- Al (mean from 70 F, 294 to 533 K): linear thermal expansion coefficient (measured) 25.02 10⁻⁶/K
- YBa2Cu3O7 (oxygen content 7-x, along b): linear thermal expansion coefficient (measured) 12 10⁻⁶/K
- ZnS (cubic): linear thermal expansion coefficient (measured) 6.7 10⁻⁶/K
- S (313 K): linear thermal expansion coefficient (measured) 74 10⁻⁶/K